Measured properties

Si (positively charged Fe, from Fe-B association reaction, for Fe) by measurement -> interstitial migration energy 0.85 eV
CaF2 (for F) by measurement -> interstitial migration energy 0.7 eV
Si (EPR defect G28, attributed to interstitial B or Si-B split interstitial, for B) by measurement -> interstitial migration energy 0.6 eV
Cu (stage I_e recovery near 53 K, long-range migration after electron irradiation, for Cu) by measurement -> interstitial migration energy 0.12 eV